Laboratory data

- TiS2: refractive index (measured) 3.7
- SbI3 (at 589 nm, 298 K): refractive index (measured) 2.8
- BaF2 (film, at 550 nm, evaporated crystalline film): refractive index (measured) 1.5
- NaAlSiO4 (at 589 nm, middle principal value): refractive index (measured) 1.5
- Ca(UO2)2(PO4)2(H2O)10 (I4/mmm, at 589 nm, autunite, along c): refractive index (measured) 1.6
- Ar (solid, 20 K): refractive index (measured) 1.3
- CaCO3 (Pnma, at 589 nm, aragonite, vibration parallel to a, middle principal value): refractive index (measured) 1.7
- Mg2Al4Si5O18 (at 589 nm, β-cordierite (orthorhombic), Fe-free, greatest principal value): refractive index (measured) 1.5